Measured properties

By experiment, one obtains for ZnS (polycrystal, cubic, 293 K) a shear modulus of 33 GPa.

By experiment, one obtains for SiO2 (polycrystal, quartz) a shear modulus of 40 GPa.

By experiment, one obtains for Al2O3 (R-3c, ceramic, α, 99.9% pure, 3.99 g/cm3, grain size 15-45 um) a shear modulus of 162 GPa.

By experiment, one obtains for Ca0.75Fe4Sb12 (Im-3, polycrystal, filled skutterudite, 99% dense, hand milled and hot pressed, 298 K) a shear modulus of 49 GPa.

By experiment, one obtains for Cu (copper, Hill average from single-crystal moduli, 298 K) a shear modulus of 46.9 GPa.

Measurements on Sn (293 K) yield a shear modulus of 16.7 GPa.

By experiment, one obtains for Pu (α) a shear modulus of 42.7 GPa.

By experiment, one obtains for B (vapour-deposited filament with thin tungsten boride core, amorphous to extremely fine-grained) a shear modulus of 180 GPa.

By experiment, one obtains for Ca5(PO4)3(OH) (powder, hydroxyapatite) a shear modulus of 44.9 GPa.

By experiment, one obtains for U a shear modulus of 70.6 GPa.

By experiment, one obtains for KMgF3 (Pm-3m, cubic perovskite, Hill average of single-crystal elastic constants, 293 K) a shear modulus of 48.75 GPa.

Measurements on Al (473 K) yield a shear modulus of 24.1 GPa.

By experiment, one obtains for Se (P3121, polycrystal, trigonal gray) a shear modulus of 6.6 GPa.

By experiment, one obtains for SiO2 (amorphous, 298 K) a shear modulus of 31.76 GPa.

Measurements on Au (298 K) yield a shear modulus of 27.46 GPa.

By experiment, one obtains for Tc (P63/mmc, polycrystal, hcp, 298 K) a shear modulus of 122 GPa.

Measurements on Zn (static) yield a shear modulus of 35 GPa.

By experiment, one obtains for La (α, hexagonal) a shear modulus of 15 GPa.

By experiment, one obtains for Be (298 K) a shear modulus of 145 GPa.

By experiment, one obtains for ZrO2 (polycrystal, monoclinic, 298 K) a shear modulus of 96 GPa.

Measurements on LiAlSi2O6 (spodumene, isotropic aggregate value, 298 K) yield a shear modulus of 72 GPa.

Measurements on Sn (I41/amd, polycrystal, β) yield a shear modulus of 16.67 GPa.

By experiment, one obtains for MgO (derived from single-crystal elastic compliances, along [111], 298 K) a shear modulus of 113.8 GPa.

Measurements on Al (approximate or average value) yield a shear modulus of 26 GPa.